Zr (298 K) was studied experimentally, and its Poisson's ratio equals 0.35.

Zr (polycrystal, commercially pure, 99.2% Zr+Hf, up to 4.5 wt% Hf) was studied experimentally, and its Poisson's ratio equals 0.35.

Cr0.2Mn0.2Fe0.4Ni0.2 (polycrystal, fcc) was studied experimentally, and its Poisson's ratio equals 0.26.

(ZrO2)0.88(Y2O3)0.12 (Fm-3m, fluorite, Hill average from single-crystal constants, 298 K) was studied experimentally, and its Poisson's ratio equals 0.314.

Pb was studied experimentally, and its Poisson's ratio equals 0.434.

As measured, Cr (isotropic) is found to have a Poisson's ratio of 0.21.

As measured, Si (wafer substrate) is found to have a Poisson's ratio of 0.27.

As measured, Pd (isotropic mean value) is found to have a Poisson's ratio of 0.39.

(Mg0.61Fe0.36Ca0.03)3Al2Si3O12 (garnet) was studied experimentally, and its Poisson's ratio equals 0.264.

As measured, SiC (α) is found to have a Poisson's ratio of 0.168.

As measured, Ag (polycrystal, worked, 291 K) is found to have a Poisson's ratio of 0.379.

As measured, Cd (from measured elastic constants, load and transverse strain both in basal plane, in the basal plane) is found to have a Poisson's ratio of 0.1.

As measured, Si3N4 (ceramic, hexagonal, AS800 commercial grade with elongated grains, from average longitudinal and transverse lattice strains, 1648 K) is found to have a Poisson's ratio of 0.32.

As measured, Zr0.92Y0.16O2.08 (Fm-3m, fluorite, Hill average of single-crystal elastic constants, 298 K) is found to have a Poisson's ratio of 0.328.

As measured, Pb(Zr0.95Ti0.05)O3 (ceramic, doped with about 2% Nb) is found to have a Poisson's ratio of 0.26.

Tl was studied experimentally, and its Poisson's ratio equals 0.46.

TaC (fcc) was studied experimentally, and its Poisson's ratio equals 0.24.

Be (polycrystal, approximate) was studied experimentally, and its Poisson's ratio equals 0.03.

Al2O3 (ceramic, 99.9% pure, MgO-doped, <0.1% porosity) was studied experimentally, and its Poisson's ratio equals 0.23.

As measured, Sm0.20Y0.80S (Fm-3m, polycrystal, NaCl type) is found to have a Poisson's ratio of 0.245.

SiC (F-43m, β, CVD material, approximate value) was studied experimentally, and its Poisson's ratio equals 0.21.

As measured, C (Fd-3m, diamond, isotropic aggregate from single-crystal elastic constants) is found to have a Poisson's ratio of 0.07.

As measured, C (Fd-3m, diamond, -S12/S11 from single-crystal compliances, along [100]) is found to have a Poisson's ratio of 0.1.

WC (ceramic, typical value) was studied experimentally, and its Poisson's ratio equals 0.21.

As measured, CaO (Fm-3m, polycrystal, lime, 98% dense, 298 K) is found to have a Poisson's ratio of 0.21.

As measured, Cu (polycrystal, tough pitch copper) is found to have a Poisson's ratio of 0.33.

Cu (polycrystal, annealed, 298 K) was studied experimentally, and its Poisson's ratio equals 0.33.

Ba (Im-3m, A2, 298 K) was studied experimentally, and its Poisson's ratio equals 0.28.

As measured, Fe (polycrystal, drawn rod) is found to have a Poisson's ratio of 0.28.

Tl was studied experimentally, and its Poisson's ratio equals 0.454.

As measured, Mo (300 K) is found to have a Poisson's ratio of 0.301.

Si (amorphous, 298 K) was studied experimentally, and its Poisson's ratio equals 0.22.